| compound | heat capacity [J/(mol K)], experimental |
|---|---|
| Cu (fcc, 273 to 373 K) | 24.8 |
| W (mean over 32-212 F, 273 to 373 K) | 26.2 |
| Y2O3 (298.15 K) | 102.6 |
| Ge (298 K) | 23.1 |